Experiment gives Pb(Mg0.3333Nb0.6667)0.67Ti0.33O3 (small signal, poled) a piezoelectric coefficient d15 of 146.1 pC/N.